Os (polycrystal, at 590 nm) was studied experimentally, and its refractive index equals 4.26.

Na12Mg7(SO4)13(H2O)15 (at 589 nm, löweite, along c) was studied experimentally, and its refractive index equals 1.478.

As measured, SiO2 (quartz) is found to have a refractive index of 1.5.

AlN (at 589 nm, hexagonal, greatest principal value) was studied experimentally, and its refractive index equals 2.18.

Ca1.944Al2.092Fe0.981Mn0.009Si2.969O12(OH) (at 589 nm, epidote, natural, greatest principal value) was studied experimentally, and its refractive index equals 1.781.

K2Mg(SO4)2(H2O)4 (at 589 nm, middle principal value) was studied experimentally, and its refractive index equals 1.482.

As measured, Al2SiO4F2 (Pnma, at 589 nm, topaz, natural colorless Brazilian crystal, least principal value) is found to have a refractive index of 1.612.

As measured, (NH4)2Ni(SO4)2(H2O)6 (at 589 nm, monoclinic, least principal value) is found to have a refractive index of 1.495.